Measured properties

CsBH4 (at 589 nm, cubic) | measured | refractive index 1.498
CaMg0.908Ti0.092Al0.184Si1.816O6 (at 589 nm, clinopyroxene, middle principal value) | measured | refractive index 1.695
Al4Ta3O13(OH) (simpsonite, least principal value) | measured | refractive index 1.976
NH4H2PO4 (at 2000 nm, relative to vacuum, in the basal plane, 298 K) | measured | refractive index 1.4678
CaCO3 (at 397 nm, aragonite, greatest principal value) | measured | refractive index 1.7101
Co3(AsO4)2(H2O)8 (at 589 nm, greatest principal value) | measured | refractive index 1.699
Ba0.7Sr0.3TiO3 (film, at 600 nm, sputtered on SiO2/Si, annealed at 550 C, less dense and crystalline) | measured | refractive index 2.04
Ca(BiO)2(CO3)2 (at 589 nm, least principal value) | measured | refractive index 1.99
Au (at 3140 nm) | measured | refractive index 0.8
K6Ca2(CO3)5(H2O)6 (at 589 nm, buetschliite, along c) | measured | refractive index 1.455
Be3Ca4Zn2(PO4)6(H2O)9 (at 589 nm, greatest principal value) | measured | refractive index 1.58
Ca5(PO4)3Cl (at 589 nm, chlorapatite, natural mineral, yellow, Japan, along c) | measured | refractive index 1.653